Experimental results

LaVO3 (powder, perovskite, weak spontaneous magnetization already appears below 148 K) was studied experimentally, and its Néel temperature equals 142 K.
YbFeO3 (distorted perovskite) was studied experimentally, and its Néel temperature equals 627 K.
La2CaBa2Cu4.9Co0.1O11.45 (P4/mmm, ceramic, broad transition, approximate; small secondary phase present) was studied experimentally, and its Néel temperature equals 20 K.
DyCu6Al6 (I4/mmm, ThMn12 type) was studied experimentally, and its Néel temperature equals 3.9 K.
TbCu2Si2 was studied experimentally, and its Néel temperature equals 12 K.
As measured, BiFeO3 (R3c, G-type) is found to have a Néel temperature of 643 K.
RbMnCl3 (approximate) was studied experimentally, and its Néel temperature equals 94 K.
As measured, LaOFeAs (Fe sublattice, undoped) is found to have a Néel temperature of 137 K.
PbFe0.5Nb0.5O3 (ceramic, perovskite, approximate) was studied experimentally, and its Néel temperature equals 122 K.
As measured, Ce (β (double hcp)) is found to have a Néel temperature of 12.8 K.
NdMnO3 (orthorhombic perovskite) was studied experimentally, and its Néel temperature equals 85 K.
PrBa2Cu3O6 (Pr sublattice, Gd-doped sample) was studied experimentally, and its Néel temperature equals 7.5 K.
CeRu2Al10 (Cmcm, YbFe2Al10 type) was studied experimentally, and its Néel temperature equals 27.3 K.
As measured, CeB6 (second ordering at 3.3 K) is found to have a Néel temperature of 2.1 K.
As measured, EuTe (Fm-3m, NaCl structure) is found to have a Néel temperature of 10 K.
Cs3C60 (Pm-3n, A15) was studied experimentally, and its Néel temperature equals 46 K.
As measured, PbFe0.5Ta0.5O3 (powder) is found to have a Néel temperature of 170 K.
As measured, GdAsSe (orthorhombic, distorted PbFCl type) is found to have a Néel temperature of 10 K.
As measured, UNi0.85Fe0.15AlH2.4 is found to have a Néel temperature of 70 K.
As measured, SnNMn3 is found to have a Néel temperature of 465 K.
As measured, TiFe2O4 (inverse spinel) is found to have a Néel temperature of 140 K.
As measured, FeS (approximate) is found to have a Néel temperature of 597 K.
Ce(Os0.98Re0.02)2Al10 (polycrystal) was studied experimentally, and its Néel temperature equals 23 K.
CeIn3 (Pm-3m, AuCu3 type) was studied experimentally, and its Néel temperature equals 10.4 K.